compound	isomer shift (measured) [mm/s]
Mg0.676Fe0.521Al1.773Ti0.018O4 (Fd-3m, spinel, vs room-temperature alpha-iron; Fe2+, fitted as distribution over sites, for Fe, 220 K)	1